Experimental results

ZnAl2Se4 (I-4, defect chalcopyrite, to disordered NaCl-type structure) was studied experimentally, and its transition pressure equals 11 GPa.
As measured, Fe1.05Te (tetragonal, to collapsed tetragonal) is found to have a transition pressure of 4 GPa.
As measured, Ca2RuO4 (Pbca, S-Pbca, to L-Pbca, insulator to metal, 300 K) is found to have a transition pressure of 0.5 GPa.
Gd (hP4 (La type), to cF4 (Cu type), 298 K) was studied experimentally, and its transition pressure equals 26 GPa.
NH4Br (solid, 436.6 K) was studied experimentally, and its transition pressure equals 0.029 GPa.
As measured, SrO (Fm-3m, NaCl type, to CsCl type (coordination 6 to 8)) is found to have a transition pressure of 36 GPa.
FeSe (tetragonal, onset, to hexagonal NiAs-type) was studied experimentally, and its transition pressure equals 9 GPa.
As measured, CdTe (F-43m, zincblende, to cinnabar, on pressure increase, 298 K) is found to have a transition pressure of 3.4 GPa.
KNO3 (II, to phase IV, 293 K) was studied experimentally, and its transition pressure equals 0.29 GPa.
As measured, Sn (I4/mmm, tI2 (Pa type), to bcc (cI2, W type), 298 K) is found to have a transition pressure of 45 GPa.
As measured, Si (Cmce, Si-VI orthorhombic, to hexagonal close packed (Si-VII)) is found to have a transition pressure of 42 GPa.
CaCO3 (calcite II, to calcite III, 298 K) was studied experimentally, and its transition pressure equals 1.7 GPa.
As measured, P (R-3m, A7, to simple cubic) is found to have a transition pressure of 11 GPa.
As measured, Sn (Fd-3m, α (cubic diamond), to β-Sn (Sn II, body-centred tetragonal), 78 K) is found to have a transition pressure of 0.9 GPa.